Laboratory data

Task: give the experimental result for BaNd2S4 (CaFe2O4 type).
Answer: unit cell a = 12.29 Å, b = 14.78 Å, c = 4.14 Å

Q: What unit cell has been measured for CaMoO4 (I41/a, powder, scheelite, 623 K)?
A: a = 5.243 Å, c = 11.494 Å.

Task: give the experimental result for V2GaC (211 MAX phase).
Answer: unit cell a = 2.93 Å, c = 12.84 Å

Q: What unit cell has been measured for Na2Ca2Si3O9 (trigonal)?
A: a = 10.48 Å, c = 13.19 Å.

Task: give the experimental result for NaLa(WO4)2 (I41/a, H0_4 type).
Answer: unit cell a = 5.36 Å, c = 11.65 Å

Task: give the experimental result for MnS2 (Pa-3, C2 (pyrite type)).
Answer: unit cell a = 6.096 Å

Task: give the experimental result for Cu2Sb3U3 (P63/mmc, powder).
Answer: unit cell a = 4.393 Å

Task: give the experimental result for GaFe2Ge (P6/mmm, CoSn type).
Answer: unit cell a = 5.01 Å, c = 4.043 Å

Task: give the experimental result for Cu2In (P63/mmc, NiAs type).
Answer: unit cell a = 4.27 Å, c = 5.24 Å

Task: give the experimental result for KSe(SCN)3(H2O)0.5.
Answer: unit cell a = 8.775 Å, b = 15.067 Å, c = 8.956 Å

Q: What unit cell has been measured for GdCo3H4.5 (R-3m, powder, PuNi3 type)?
A: a = 5.284 Å, c = 26.98 Å.

Task: give the experimental result for K (Im-3m, bcc).
Answer: unit cell a = 5.23 Å